## K0.3Ti3S4 (P63/m, shorter of two K-S sets, K sites partly occupied, for K-S)
Measured results
bond length: 3.18 Å

## YB12 (Fm-3m, UB12 type, between cubooctahedra, for B-B)
Measured results
bond length: 1.684 Å

## Tm (P63/mmc, hcp, for Tm-Tm, 293 K)
Measured results
bond length: 3.453 Å

## Cs3VCl6(H2O)4 (Immm, for V-O)
Measured results
bond length: 1.969 Å

## Ba2CaMgAl2F14 (mean, 8-coordinate Ca, for Ca-F)
Measured results
bond length: 2.371 Å

## B (tetragonal, for B-B, 298 K)
Measured results
bond length: 1.624 Å

## Cr3Si (Pm-3n, A15 (Cr3Si type), for Cr-Cr)
Measured results
bond length: 2.277 Å

## Ba3CaRu2O9 (6H perovskite, Ru-Ru distance within face-sharing pair, for Ru-Ru)
Measured results
bond length: 2.65 Å

## FeF3 (Fd-3m, pyrochlore, for Fe-F, 2.5 K)
Measured results
bond length: 1.926 Å

## VF3 (R-3c, for V-F)
Measured results
bond length: 1.935 Å

## Cr0.875V0.125N (Pmmn, for Cr-N, 5 K)
Measured results
bond length: 2.07 Å

## Dy2(SO4)3(H2O)8 (to O(7), one of eight Dy-O, for Dy-O)
Measured results
bond length: 2.354 Å

## La4Re2O10 (fluorite type, within Re2 metal-metal bonded unit, for Re-Re)
Measured results
bond length: 2.259 Å

## S (monoclinic, within S8 rings, for S-S)
Measured results
bond length: 2.06 Å

## Ru (for Ru-Ru)
Measured results
bond length: 2.644 Å

## NaCl (for Na-Cl, 298 K)
Measured results
bond length: 2.814 Å

## Al2Th3 (P4/mbm, powder, tetragonal, for Th-Al)
Measured results
bond length: 3.2 Å

## CsO3 (within ozonide ion, for O-O)
Measured results
bond length: 1.333 Å

## NbOI2 (shorter of two Nb-O distances, for Nb-O)
Measured results
bond length: 1.82 Å

## EuTe (Fm-3m, NaCl type, for Eu-Te)
Measured results
bond length: 3.28 Å

## NiS2 (Pa-3, pyrite, for Ni-S)
Measured results
bond length: 2.39 Å

## LaOCuS (P4/nmm, for La-O)
Measured results
bond length: 2.367 Å

## La0.95Sr0.05FeO3 (orthorhombic perovskite, Fe-O1 bond, for Fe-O)
Measured results
bond length: 1.9979 Å

## Cu(NH3)2Br2 (α, for Cu-Br)
Measured results
bond length: 2.54 Å

## LaBa2Cu2NbO8 (in-plane, approximate, for Cu-O)
Measured results
bond length: 1.99 Å

## Na4Sn2Ge4O12(OH)4 (P-1, shortest at Ge(1) site, for Ge-O)
Measured results
bond length: 1.696 Å

## HoOBr (to four Br in same layer, for Ho-Br)
Measured results
bond length: 3.17 Å

## C (graphite, hexagonal, for C-C, in the basal plane)
Measured results
bond length: 1.42 Å

## V2O5 (bond to O shared by two V, for V-O)
Measured results
bond length: 1.8 Å

## U3O8(OH)2 (short uranyl bond, octahedral U site, for U-O)
Measured results
bond length: 1.83 Å

## NiSi2 (bulk, for Ni-Si)
Measured results
bond length: 2.336 Å

## Ba2YCu3O6.8 (Cu(2)-O(2), plane copper site, for Cu-O, 298 K)
Measured results
bond length: 1.9305 Å